Measured properties

formula & method & resistivity [μΩ cm] \\
\hline
Li (273 K) & experiment & 8.6 \\
Ti (commercially pure, 293 K) & experiment & 56 \\
Cr (bcc, 293 K) & experiment & 13 \\
Ca (298 K) & experiment & 4 \\
Ni50Fe50 (nominal composition, typical value) & experiment & 45 \\
Fe (99%+ purity, 293 K) & experiment & 10 \\
Cu0.2836Ni0.7164 (300 K) & experiment & 42 \\
ZrB (film, deposited film, may depend on deposition, 293 K) & experiment & 30 \\